Laboratory data

- Ni (298 K): resistivity (experimental) 7.25 μΩ cm